Fe3O4 (Fd-3m, magnetite, inverse spinel, isotropic aggregate average from single-crystal constants) | lab-measured | longitudinal speed of sound 7157 m/s
Th (Fm-3m, fcc) | lab-measured | longitudinal speed of sound 2850 m/s
Ca3TaGa3Si2O14 (langasite type, along a) | lab-measured | longitudinal speed of sound 5481 m/s
H2O (P63/mmc, ice Ih, 273.15 K) | lab-measured | longitudinal speed of sound 3828 m/s
Mn (polycrystal, complex cubic) | lab-measured | longitudinal speed of sound 5219 m/s
Bi2Te3 (along c) | lab-measured | longitudinal speed of sound 2500 m/s
Fe (Im-3m, bcc, 293 K) | lab-measured | longitudinal speed of sound 5950 m/s
Zr(Mo0.5Fe0.5)2 (P63/mmc, polycrystal, C14 Laves, 0.8% porosity) | lab-measured | longitudinal speed of sound 5337 m/s